Researchers measured LaPO4 (P21/c, monazite, 3He, synthetic, proton-bombarded, 694 um grain, for He) and found that its diffusion prefactor D0 is 200 cm²/s. Researchers measured Ge (interstitial solute, for Li) and found that its diffusion prefactor D0 is 0.0013 cm²/s. When Fe (polycrystal, for Ni, 1258 to 1578 K) is measured, the diffusion prefactor D0 is 1.12 cm²/s. Researchers measured ZrSiO4 (I41/amd, zircon, for He) and found that its diffusion prefactor D0 is 0.46 cm²/s. Researchers measured NbC (for C, 2173 to 2573 K) and found that its diffusion prefactor D0 is 1.2 cm²/s. When Ni (polycrystal, for Ni, 1040 to 1404 K) is measured, the diffusion prefactor D0 is 1.9 cm²/s. When Al2O3 (for Fe, 1173 to 1473 K) is measured, the diffusion prefactor D0 is 1.13 cm²/s. Researchers measured Al2O3 (high temperature, for Al) and found that its diffusion prefactor D0 is 28 cm²/s.